composition, source, diffusion coefficient [cm²/s]
"TiN (film, sputtered film on steel, annealed in hydrogen, for Fe, 1173 K)", experimental, 8.9e-15
"Fe (γ, for N, 1373 K)", experimental, 3.8e-07
"Cr0.52Fe0.48 (α, interdiffusion, for Cr-Fe, 1523 K)", experimental, 2.78e-09
"SiO2 (amorphous, vitreous silica, hydrogen, molecular diffusion, for H, 298 K)", experimental, 1.5e-11
"Cr2O3 (polycrystal, lattice diffusion in thermally grown oxide scale, pO2 = 10^4 Pa, for Cr, 1173 K)", experimental, 2e-17
"CoO (chemical diffusion coefficient, undoped, pO2 10^-2.5 atm, for Co, 1573 K)", experimental, 4.74e-06
"Nb (for H, 473 K)", experimental, 3e-05
"AgBr (2-4 mol% Cd, for Cd, 622 K)", experimental, 7e-07